Measured properties

| compound | formation enthalpy [kcal/mol], experimental |
|---|---|
| Au(OH)3 (298 K) | -100 |
| Yb(IO3)3 (298.15 K) | -322 |
| MgS (marked doubtful in source) | -82.2 |
| BaSi2O5 (298 K) | -609 |
| NiTe2 (P-3m1, 298 K) | -21 |
| CaSO4(H2O)2 (298 K) | -482.46 |
| NaBr (Fm-3m, NaCl structure, 298 K) | -86 |
| MoN | -17 |
| Sb4O6 (Fd-3m, senarmontite, 298 K) | -344.3 |
| CsF (298 K) | -132.3 |
| KBr (relative to gaseous bromine, 298 K) | -97.5 |
| InN (298 K) | -4.8 |
| NbC (cubic) | -33.6 |
| VBr3 (298 K) | -107 |
| BiI (298 K) | -13.33 |
| Na2S(H2O)4.5 (298 K) | -416.9 |